Laboratory data

formula	Schottky barrier for electrons (measured) [eV]
GaAs ((100) face, n-type, clean surface, with Pd)	0.91
GaP (n-type, extrapolated to 0 K, with Cr)	1.2
Si (with W, 300 K)	0.67
Si ((111) face, n-type, chemically clean substrate, unirradiated, before annealing, with Pt)	0.83
GaAs (UHV-cleaved, with Cr)	0.69
Si (n-type, ND = 8e18 cm-3, with Au, 77 K)	0.79
GaSb (n-type; average where reported values spread, with Ag, 300 K)	0.45
GaAs ((110) face, Au deposited on air-cleaved surface, unannealed, with Au)	0.83
GaN (film, Ga-face, Mg-compensated n-type epilayer, ideality factor 1.03, with Ni, 298 K)	0.79
NaCl (with Ag)	4.3
Si (amorphous, film, hydrogenated a-Si:H, undoped, thermionic emission analysis, with Cr)	0.72
CdS (n-type, highest reported value, with Os, 300 K)	0.53
Si (n-type Si, polycrystalline silicide, same on (111) and (100), with NiSi)	0.66
Si ((100) face, n-type, with PtSi)	0.82
ZnO (film, MBE film on sapphire, with Pd)	0.7
GaAs ((100) face, n-type, 7 A Se interlayer, with Mn)	0.51